Experimental results

Ta33.5Nb33.5Sc7.37Cr3.63Zr11Ti11 (Im-3m, bcc, arc-melted, nominal composition) was studied experimentally, and its superconducting temperature equals 7.5 K. YBa2Cu2.82Al0.18O7 (onset; nominal O7) was studied experimentally, and its superconducting temperature equals 20 K. As measured, Rh3Th7 (D10_2) is found to have a superconducting temperature of 2.15 K. As measured, Hg8K is found to have a superconducting temperature of 3.42 K. Sr0.7La0.3Fe2As2 (I4/mmm, film, ThCr2Si2 type, metastable) was studied experimentally, and its superconducting temperature equals 22 K. Bi2Sr2Ca2Cu3O10 (tetragonal Bi-2223) was studied experimentally, and its superconducting temperature equals 110 K. V3Ga (Pm-3n, Cr3Si type, about 0.1 wt.% total interstitial impurities) was studied experimentally, and its superconducting temperature equals 15.8 K. As measured, UBe12.65Ga0.35 (as cast) is found to have a superconducting temperature of 0.39 K. As measured, Nb80Si20 (amorphous, film, after 20 MeV sulphur ion irradiation to 1e15 cm-2) is found to have a superconducting temperature of 5.3 K. As measured, Nb3Sn (Pm-3n, A15, 1.7 um layers in multifilamentary Cu-Sn composite wire) is found to have a superconducting temperature of 17.53 K. Ti0.9853Fe0.0147 (α^m (martensitic, hexagonal), transition midpoint, quenched from 950 C, phase assumed) was studied experimentally, and its superconducting temperature equals 2.3 K. As measured, BaRh2 (Fd-3m, C15) is found to have a superconducting temperature of 6 K. YbBa2Cu3O7 (film, onset, transition width 2.6 K, annealed multilayer film on MgO) was studied experimentally, and its superconducting temperature equals 81 K. As measured, YBa2Cu3O7 (oxygen-deficient O7-x) is found to have a superconducting temperature of 90 K. YBa2Cu3O7 (film, orthorhombic, polycrystalline film on bare Si, dc-sputtered at 650 C, depressed relative to bulk) was studied experimentally, and its superconducting temperature equals 76 K. GeTe (1.2e+21 carriers per cm³, p-type, approximate) was studied experimentally, and its superconducting temperature equals 0.4 K.